Experiment gives Li2SO4(H2O) (Y-cut, thickness extensional) a piezoelectric coefficient e22 of 0.66 C/m². Experiments find that Li2SO4(H2O) (Y-cut, thickness mode) has a piezoelectric coefficient e22 of 0.66 C/m². Experiments find that LiNbO3 has a piezoelectric coefficient e22 of 2.43 C/m². Experiment gives LiNbO3 (299 K) a piezoelectric coefficient e22 of 2.42 C/m². Experiment gives LiTaO3 a piezoelectric coefficient e22 of 1.6 C/m².